Values from experiment

formula, source, static permittivity
ZnS (at 8 to 12 GHz), measured, 8.02
"Ba0.5Sr0.5TiO3 (Pm-3m, ceramic, cubic, at 1 kHz, submicron grains, 298 K)", measured, 1182